By experiment, one obtains for SiO2 (α-quartz, just below alpha-beta transition, 843 K) an elastic constant C13 of -3.4 GPa.
By experiment, one obtains for Ho (300 K) an elastic constant C13 of 21.5 GPa.
By experiment, one obtains for Be (75 K) an elastic constant C13 of 11 GPa.
By experiment, one obtains for NH4H2PO4 (tetragonal paraelectric, 293 K) an elastic constant C13 of 20 GPa.
Measurements on CaSO4(H2O)2 (gypsum, 298 K) yield an elastic constant C13 of 26.8 GPa.
Measurements on Hg (trigonal, solid mercury) yield an elastic constant C13 of 30.3 GPa.
Measurements on PbMg0.24Nb0.48Ti0.28O3 (PMN-28%PT, orthorhombic-type constants, constant electric field) yield an elastic constant C13 of 22.2 GPa.
By experiment, one obtains for Sn (tetragonal, adiabatic, 468 K) an elastic constant C13 of 67.7 GPa.
Measurements on TeO2 (paratellurite, 298 K) yield an elastic constant C13 of 21.8 GPa.
Measurements on TiO2 (P42/mnm, rutile, 373 K) yield an elastic constant C13 of 146.9 GPa.
By experiment, one obtains for HgS (cinnabar) an elastic constant C13 of 8.66 GPa.
Measurements on PbMoO4 (I41/a, wulfenite, 298 K) yield an elastic constant C13 of 51 GPa.
Measurements on Be3Al2Si6O18 (P6/mcc, beryl, 298 K) yield an elastic constant C13 of 114.5 GPa.
Measurements on CaAl2Si2O8 (anorthite, 298 K) yield an elastic constant C13 of 50 GPa.
By experiment, one obtains for ZrSiO4 (zircon, nonmetamict, 298 K) an elastic constant C13 of 149 GPa.
By experiment, one obtains for TiO2 (rutile) an elastic constant C13 of 136.2 GPa.
Measurements on SnF2 (monoclinic, Cartesian axes 1 along a, 2 along b, 293 K) yield an elastic constant C13 of 5.28 GPa.
Measurements on Mg2SiO4 (forsterite (olivine), 298 K) yield an elastic constant C13 of 69 GPa.
Measurements on NaNO2 yield an elastic constant C13 of 15.6 GPa.
Measurements on ZnO (zincite, 298 K) yield an elastic constant C13 of 104 GPa.
By experiment, one obtains for Se (trigonal, 298 K) an elastic constant C13 of 20.2 GPa.
Measurements on Ti0.44Al0.56 (Al-rich TiAl) yield an elastic constant C13 of 74 GPa.
Measurements on Sb (trigonal, 295 K) yield an elastic constant C13 of 29.2 GPa.
Measurements on ZnS (P63mc, wurtzite (2H), 298 K) yield an elastic constant C13 of 45 GPa.
Measurements on Al2SiO5 (andalusite) yield an elastic constant C13 of 116 GPa.
Measurements on CdSe (298 K) yield an elastic constant C13 of 39.26 GPa.
Measurements on BaSO4 (barite, 298 K) yield an elastic constant C13 of 34.1 GPa.
By experiment, one obtains for AgGaS2 (tetragonal, 298 K) an elastic constant C13 of 59.2 GPa.
By experiment, one obtains for ZnO (hexagonal, class 6mm) an elastic constant C13 of 105.1 GPa.
Measurements on SiO2 (coesite, 298 K) yield an elastic constant C13 of 102.9 GPa.
Measurements on La3Ga5SiO14 (langasite) yield an elastic constant C13 of 96.88 GPa.
By experiment, one obtains for C (graphite) an elastic constant C13 of 0 GPa.